Experimental results

When Cu (99.9% purity, 293 K) is measured, the thermal conductivity is 393 W/(m K).
Researchers measured NaCl (Fm-3m, rocksalt, 220 K) and found that its thermal conductivity is 8.6 W/(m K).
When MgCO3 (magnesite, natural, 298 K) is measured, the thermal conductivity is 5.82 W/(m K).
Researchers measured Al2O3 (ceramic, substrate ceramic) and found that its thermal conductivity is 25 W/(m K).
When C (Fd-3m, diamond, synthetic, isotopically enriched 99.9% 12C, 104 K) is measured, the thermal conductivity is 41000 W/(m K).
When SiC (ceramic, commercial sintered SiC) is measured, the thermal conductivity is 110 W/(m K).
Researchers measured TiO2 (polycrystal, 1200 K) and found that its thermal conductivity is 3.28 W/(m K).
When Mg(NO3)2(H2O)6 (310 K) is measured, the thermal conductivity is 0.611 W/(m K).